Experimental results

| formula | heat of adsorption [kcal/mol], lab-measured |
|---|---|
| Cr2O3 (chemisorption, for H2, 611 to 648 K) | 27 |
| C (graphite, graphitized carbon, near zero loading, for Ne) | 0.74 |
| Fe ((110) face, initial, low coverage, for H2) | 26 |
| C (graphite, graphitized carbon black, initial differential heat, approximate, for chloroform) | 8.9 |